Measured properties

Experiments find that K0.46Na0.46Ag0.08Nb0.92Ta0.08O3 (ceramic) has a ferroelectric Curie temperature of 356 °C.

Experiments find that LiNbO3 (3m, approximate) has a ferroelectric Curie temperature of 1200 °C.

Experiment gives Ba0.9Sr0.1TiO3 a ferroelectric Curie temperature of 89 °C.

Experiment gives Pb(Mg0.3333Nb0.6667)0.71Ti0.29O3 a ferroelectric Curie temperature of 137 °C.

Experiment gives LiTaO3 (near-stoichiometric) a ferroelectric Curie temperature of 690 °C.

Experiments find that Pb0.98La0.02(Zr0.65Ti0.35)0.995O3 (ceramic, temperature of dielectric constant maximum) has a ferroelectric Curie temperature of 325 °C.

Experiment gives RbSr2Nb5O15 (tungsten bronze type) a ferroelectric Curie temperature of 139 °C.

Experiment gives BaTiO3 (perovskite, tetragonal to cubic transition) a ferroelectric Curie temperature of 120 °C.

Experiment gives KNbO3 (orthorhombic distorted perovskite) a ferroelectric Curie temperature of 435 °C.

Experiments find that PbNb2O6 (orthorhombic ferroelectric) has a ferroelectric Curie temperature of 570 °C.

Experiment gives Ge4SbTe5 (film, NaCl type, approximate, broad endothermic peak maximum, crystallized from amorphous film removed from substrate) a ferroelectric Curie temperature of 327 °C.

Experiment gives SrBi4Ti4O15 a ferroelectric Curie temperature of 512 °C.